Reported measurements

composition, source, defect level above the valence band [meV]
"TiO2 (acceptor, N 2p states, for N)", experimental, 700
Si (for Ti), experimental, 260
"CuGaSe2 (film, acceptor, tentative assignment, for Cu vacancy)", experimental, 50
"ZnO (film, acceptor, thermal activation energy of free-electron-acceptor peak, P-implanted, for P)", experimental, 121
"GaSb (double acceptor, one of two levels, for Ga antisite (Ga on Sb site))", experimental, 80
"SiC (6H, acceptor, k2 site, thermal activation energy, tentative assignment, for B, 150 to 320 K)", experimental, 420
"SiC (6H, shallow acceptor, for Ga)", experimental, 300
"CdTe (acceptor, highly Cl-doped, for Cd vacancy-2Cl complex)", experimental, 45
"CdTe (acceptor, high Cl concentration, complex assignment tentative, for Cd vacancy-2Cl_Te complex)", experimental, 45
"ZnO (deep acceptor, from zero-phonon energy via Huang-Rhys analysis, for Na)", experimental, 580
GaP (for Cd), experimental, 97
"SiC (R3m, 15R, acceptor, c-site, for Al, 4 K)", experimental, 230
"Ge (singly ionized double acceptor, for Hg, 10 K)", experimental, 230
"CdTe (acceptor, Cd site, for Au)", experimental, 263
"GaP (shallow acceptor, for Cd)", experimental, 102
"ZnSe (acceptor, deeper of two listed levels, for P)", experimental, 500
"GaN (film, acceptor, apparent activation energy, p-type, for Mg)", experimental, 130
"Ge (acceptor, A(Cu,HD), ground state, for Cu-HD complex)", experimental, 18
"CuInSe2 (film, acceptor, Cu/In = 1.01, for Cu vacancy, 10 K)", experimental, 40
"GaN (film, acceptor, Be-implanted and annealed, from Arrhenius slope of sheet hole concentration, for Be)", experimental, 127
"Ge (acceptor, interpretation not clear, for Pt)", experimental, 40
"SiC (P63mc, 6H, acceptor, hexagonal site, for B)", experimental, 698
"ZnTe (acceptor, for Li)", experimental, 60
"GaAs (double acceptor, 0/- level, for Ga antisite on As site)", experimental, 78
"FeSi2 (film, β, acceptor, from valence band top at Y point, for Si vacancy, 77 K)", experimental, 23
"SiC (P63mc, 4H, acceptor, for Ga)", experimental, 250
"ZnSe (shallow acceptor, LPE-grown, for N)", experimental, 111
"ZnSe (acceptor, for Na)", experimental, 100
"Ga0.85In0.15As0.12Sb0.88 (film, double acceptor, deeper level, for Ga antisite on Sb site)", experimental, 76
"InSb (acceptor, singly ionized, for Ag)", experimental, 27
"CdS (shallow acceptor, for P complex)", experimental, 120
"ZnSe (acceptor, ion-implanted, for Li)", experimental, 110